{"formula": "Fe0.95O (wustite, 298 K)", "source": "lab-measured", "formation enthalpy [kcal/mol]": -63.2}
{"formula": "BaMoO4 (298 K)", "source": "lab-measured", "formation enthalpy [kcal/mol]": -373.8}
{"formula": "UO3(H2O) (α, 298 K)", "source": "lab-measured", "formation enthalpy [kcal/mol]": -365.2}
{"formula": "Sb4O6 (298 K)", "source": "lab-measured", "formation enthalpy [kcal/mol]": -344}
{"formula": "Th(OH)4", "source": "lab-measured", "formation enthalpy [kcal/mol]": -423.6}
{"formula": "NaCl", "source": "lab-measured", "formation enthalpy [kcal/mol]": -97.69}
{"formula": "NiS2 (298 K)", "source": "lab-measured", "formation enthalpy [kcal/mol]": -34}
{"formula": "Rb2Si2O5 (298 K)", "source": "lab-measured", "formation enthalpy [kcal/mol]": -587.5}
{"formula": "Ce2S3 (298 K)", "source": "lab-measured", "formation enthalpy [kcal/mol]": -300.5}
{"formula": "Ge3N4 (298 K)", "source": "lab-measured", "formation enthalpy [kcal/mol]": -15.1}
{"formula": "Ca2Al2SiO6(OH)2 (bicchulite)", "source": "lab-measured", "formation enthalpy [kcal/mol]": -1036.6}
{"formula": "CoTe2 (measured at 603-723 K, corrected to 298 K with estimated heat capacity change, 298 K)", "source": "lab-measured", "formation enthalpy [kcal/mol]": -19.5}